formula, source, extinction coefficient
Sr (at 488 nm), measured, 2.52
"Zn (at 265 nm, in the basal plane)", measured, 1.7997
"C (at 589 nm, graphite)", measured, 1.5
"In (film, at 550 nm, 295 K)", measured, 4.7
"HfO2 (film, at 300 nm)", measured, 0.0007
"Cu (film, at 619.9 nm)", measured, 3.24
"CrO3 (film, at 193 nm)", measured, 0.6504
"Sc (at 3.19 nm, near absorption edge, low-absorption side)", measured, 0.00029
"Bi (at 24.8 nm, 298 K)", measured, 0.16
Pt (at 488 nm), measured, 3.37
"Al (film, at 436 nm, vacuum-evaporated, 1961 high-purity film)", measured, 4.84
"Cu (film, at 600 nm, evaporated copper)", measured, 2.98
Al (at 436 nm), measured, 5.35
"VO2 (film, at 1500 nm, monoclinic, semiconducting phase, CVD at 525 °C, 0.2 L/min O2, 298 K)", measured, 0.676
"Cr3Si (film, at 619.9 nm, polycrystalline film)", measured, 1.574
"YF3 (film, at 193 nm)", measured, 0.0025
"GeO2 (amorphous, at 10000 nm, vitreous)", measured, 0.47